Dithallium pentasulfide (Tl₂S₅) (E_g = 1.5 eV) is a semiconductor.

What is the band gap of Tl₂SiS₃? It is 2.6 eV.